Experiment gives NaAlSi2O6 (C2/c, jadeite, 298.15 K) a formation enthalpy of -3012 kJ/mol. Experiments find that Cr2N (298 K) has a formation enthalpy of -114.22 kJ/mol. Experiment gives Fe4N (298 K) a formation enthalpy of -11.09 kJ/mol. Experiments find that Mn(CN)2 (298 K) has a formation enthalpy of 60.7 kJ/mol. Experiments find that U(SO4)2 has a formation enthalpy of -2368 kJ/mol. Experiments find that AgCN (298 K) has a formation enthalpy of 146.2 kJ/mol. Experiments find that BaI2(NH3)2 has a formation enthalpy of -809 kJ/mol. Experiments find that AuZn3 (298 K) has a formation enthalpy of -93.8 kJ/mol.